Laboratory data

| formula | standard entropy [J/(mol K)], experimental |
|---|---|
| KBF4 (orthorhombic) | 157 |
| Zn (298 K) | 41.7 |
| SO3 (298 K) | 71 |
| Fe3O4 (Fd-3m, magnetite, 298 K) | 146 |
| BiCl3 (298 K) | 174.5 |
| V2O5 (298.15 K) | 130.4 |
| NbN (298 K) | 34.5 |
| As2O5 | 105.4 |
| Fe2TiO5 (pseudobrookite, 298 K) | 156.48 |
| SrO (298 K) | 54.9 |
| NiSO4(H2O)7 (298 K) | 378.94 |
| V2O3 (karelianite, 298 K) | 98.32 |
| LiI (298.15 K) | 86.78 |
| Dy (298 K) | 75 |
| Ca10(PO4)6F2 (apatite, 298 K) | 776 |
| W (298.15 K) | 32.64 |
| NaIO3(H2O) (298 K) | 162 |
| CrI3 (298 K) | 199.58 |
| NiCl2 (298 K) | 97.7 |
| TiO (298 K) | 35 |
| TiCl3 (trigonal) | 140 |
| I2 (Cmce, A14 (orthorhombic), 298 K) | 116.14 |
| TiBr4 (cubic, 298 K) | 243.5 |
| RbBr (298 K) | 108 |